Laboratory data

Q: What core-level binding energy has been measured for NaI (2s1/2, relative to conduction band bottom, for Na)?
A: 61.3 eV.

Q: What core-level binding energy has been measured for MnMoO4 (powder, 3d3/2, fresh catalyst, for Mo)?
A: 235.21 eV.

Q: What core-level binding energy has been measured for Pt (4f7/2, bulk Pt, for Pt)?
A: 71.5 eV.

Task: give the experimental result for Tb (3d3/2, for Tb).
Answer: core-level binding energy 1275 eV